Values from experiment

| composition | breakdown field [kV/cm], experimental |
|---|---|
| Bi0.475Na0.475Ba0.05TiO3 (film, at 1 kHz, sol-gel film about 1200 nm thick, 298 K) | 1226 |
| Na0.48Bi0.48Ca0.04Ti0.96Hf0.04O3 (ceramic, critical field in P-E loops at 20 Hz, mixed R3c and P4bm, nominal composition) | 130 |
| Na0.76Sr0.168Bi0.048Nb0.76Ti0.24O3 (ceramic, spark plasma sintered) | 660 |
| Ba(Zr0.2Ti0.2Sn0.2Hf0.2Ta0.2)O3 (perovskite) | 370 |
| Bi0.4Sr0.6Fe0.4Ti0.6O3 (film, 0.5 mol% Mn-doped, 500 nm thick, (100)-epitaxial) | 3600 |
| HfO2 (film, monoclinic, mainly monoclinic, ALD film, 63 nm thick) | 4000 |
| Na0.5Bi0.5Ti0.99Mn0.01O3 (film, Mn-doped thin film) | 2310 |
| Si3N4 (manufacturer's data) | 140 |
| Ca0.5Sr0.5Ti0.85Zr0.15O3 (ceramic, oxygen treated) | 440 |
| SiO2 (amorphous, fused quartz, uniform field, approximate value) | 300 |
| Pb(Mg0.3Nb0.6Ti0.1)O3 (film, 500 nm thick) | 2330 |
| CaTi0.8Hf0.2O3 (film, 0.5 mol% Mn-doped) | 1200 |
| InP (donor-doped) | 500 |
| Al2O3 (R-3c, ceramic, α, 60 Hz AC rms, 0.63 cm thick, 99.9% pure, grain size 15-45 um) | 90.5 |
| GaAs (F-43m, zincblende) | 600 |